Laboratory data

[measured] CaFeSi2O6 (hedenbergite): static permittivity = 9
[measured] GeO2 (film, thermally grown on Ge through SiO2 cap): static permittivity = 5.3
[measured] Ba2NaNb5O15 (mm2, eps11, clamped, along a): static permittivity = 222
[measured] SrTiO3 (film, perovskite, thin gate dielectric film): static permittivity = 45.2
[measured] BN (hexagonal, pyrolytic, at 1 MHz, in the basal plane): static permittivity = 6.85
[measured] Ba3CoTa2O9 (ceramic, perovskite, at 7 GHz): static permittivity = 25
[measured] SrTiO3 (film, 50 nm thick ALD film, reduced by thinness): static permittivity = 100
[measured] SiO2 (quartz, at radar frequencies (MHz to GHz), guide value): static permittivity = 4.3
[measured] BaCl2 (anhydrous): static permittivity = 11
[measured] RbBr (Fm-3m, B1, at 0.86 MHz, relative to benzene standard): static permittivity = 4.87
[measured] BaSO4 (barite, along b): static permittivity = 13.2
[measured] SiO2 (low-temperature quartz, constant mechanical stress, in the basal plane): static permittivity = 4.58
[measured] BeO (ceramic, α, at 1 kHz, 99.5% pure, density 2.90 g/cm3, 298 K): static permittivity = 6.7
[measured] LiNbO3 (clamped, in the basal plane, 298 K): static permittivity = 44
[measured] NH4H2PO4 (clamped (constant strain), along c): static permittivity = 14
[measured] SiO2 (amorphous, film, LPCVD TEOS oxide, 120 nm thick): static permittivity = 3.9
[measured] PbZn0.3033Nb0.6067Ti0.09O3 (tetragonal perovskite, constant strain (clamped), poled along [001], along [001], 403 K): static permittivity = 570
[measured] Ta2O5 (film, approximate value): static permittivity = 20
[measured] Mg(NH4)2(SO4)2(H2O)6 (first principal value, monoclinic crystal): static permittivity = 8.54
[measured] LiTaO3 (in the basal plane): static permittivity = 41
[measured] Ba0.35Pb0.65ZrO3 (ceramic, approximate, maximum versus composition at room temperature, 298 K): static permittivity = 6000
[measured] BaTiO3 (tetragonal perovskite, multidomain crystal, free (unclamped), along c, 298 K): static permittivity = 168
[measured] KH2AsO4 (paraelectric, point group -42m, unclamped (constant stress), in the basal plane): static permittivity = 54
[measured] SiO2 (quartz, constant stress (free), X-cut, along a): static permittivity = 4.5
[measured] La1.2Y0.8O3 (film, hexagonal, approximate, annealed at 600 C, 298 K): static permittivity = 26
[measured] LiNbO3 (trigonal, constant stress, in the basal plane): static permittivity = 84.6
[measured] Li2CO3 (at 200 kHz, 291 K): static permittivity = 4.9
[measured] CdS (hexagonal, along c, 300 K): static permittivity = 9.25
[measured] BaTiO3 (ceramic, 298 K): static permittivity = 5000
[measured] BaZn2Ti4O11 (ceramic, microwave frequency, sintered at 1200 C): static permittivity = 30
[measured] BeO (ceramic, at 1 MHz, substrate of density 2.85 g/cm3): static permittivity = 6.7
[measured] Al2O3 (R-3c, α, corundum, microwave frequency, along c): static permittivity = 11.59